Reported measurements

Experiments find that YBa1.5K0.5(Cu0.95Fe0.05)3O6.5 (tetragonal) has a superconducting temperature of 60 K.
Experiment gives NdMo6S8 (upper end (onset) of transition range, zero pressure) a superconducting temperature of 3.32 K.
Experiment gives CHf0.2Nb0.8 a superconducting temperature of 7.8 K.
Experiment gives Ti0.91Rh0.09 (polycrystal) a superconducting temperature of 4.35 K.